GaAs (film, 1.2e+17 carriers per cm³, n-type, VPE epitaxial film, Hall) | experimental | electron mobility 2190 cm²/(V s)
Pb0.98Cd0.02Se (7.6e+19 carriers per cm³, face-centred cubic, n-type, 1% Sb-doped, Hall, 298 K) | experimental | electron mobility 137 cm²/(V s)
InAs (F-43m, zincblende, 300 K) | experimental | electron mobility 27000 cm²/(V s)
ZnO (film, 4.3e+19 carriers per cm³, Sb-doped, 1 at.% Sb target, 2e-3 mbar O2, Hall, 298 K) | experimental | electron mobility 45.41 cm²/(V s)
ZnSnO3 (amorphous, film, equal parts ZnO and SnO2) | experimental | electron mobility 30 cm²/(V s)
SiC (P63mc, 6H, along c) | experimental | electron mobility 50 cm²/(V s)
ZnO (film, 3.3e+19 carriers per cm³, undoped, sputtered in 0.3% H2/Ar) | experimental | electron mobility 48 cm²/(V s)
(In0.71Ga0.29)2O3 (film, 4.2e+20 carriers per cm³, n-type, sputtered film, vacuum heat-treated, Hall) | experimental | electron mobility 18 cm²/(V s)
Si (conductivity below 0.03 S/cm at 300 K, Hall, 300 K) | experimental | electron mobility 1700 cm²/(V s)
LiNbO3 (reduced, oxygen-deficient, small-polaron hopping, Hall, 500 K) | experimental | electron mobility 0.014 cm²/(V s)
GaN (film, MOCVD-grown, resistivity 3e-3 ohm cm) | experimental | electron mobility 60 cm²/(V s)
Ge (n-type, 0.292 ohm cm, Hall factor 3pi/8, Hall, 298 K) | experimental | electron mobility 3050 cm²/(V s)